Experiments find that Fe2SiO4 (550 K) has an elastic constant C13 of 96.6 GPa.
Experiment gives UPt3 (hexagonal, from quasi-longitudinal mode) an elastic constant C13 of 173.2 GPa.
Experiment gives Cd (hexagonal, 298 K) an elastic constant C13 of 41 GPa.
Experiments find that Al3Ti (tetragonal) has an elastic constant C13 of 45.5 GPa.
Experiment gives CdS (hexagonal, class 6mm) an elastic constant C13 of 51 GPa.
Experiments find that SiO2 (β-quartz, high-temperature phase) has an elastic constant C13 of 33 GPa.
Experiments find that V2O3 (high-temperature metallic phase, 273 K) has an elastic constant C13 of 150 GPa.
Experiments find that Cd (hexagonal, 298 K) has an elastic constant C13 of 37.55 GPa.
Experiments find that H2O (ice I, 270 K) has an elastic constant C13 of 5.63 GPa.
Experiments find that BeO (hexagonal, 298 K) has an elastic constant C13 of 88.48 GPa.
Experiment gives CeIrIn5 (tetragonal, 295 K) an elastic constant C13 of 53.1 GPa.
Experiments find that NaAlSi3O8 (low albite, x2 parallel to b, x1 perpendicular to b and c) has an elastic constant C13 of 30.8 GPa.
Experiment gives CoSO4(H2O)7 (monoclinic, 298 K) an elastic constant C13 of 15.8 GPa.
Experiment gives KH2PO4 an elastic constant C13 of 16 GPa.
Experiment gives Be (adiabatic, 298 K) an elastic constant C13 of 14 GPa.
Experiment gives Ru (hcp) an elastic constant C13 of 168.2 GPa.